According to lab measurements, CaSe (Fm-3m, rock-salt) has a bulk modulus of 49 GPa.
In the laboratory, Pt (isothermal) shows a bulk modulus of 280 GPa.
According to lab measurements, HfN (Fm-3m, rock salt, from single-crystal elastic constants) has a bulk modulus of 306 GPa.
According to lab measurements, SiO2 (C2/c, coesite, isothermal, 298 K) has a bulk modulus of 96 GPa.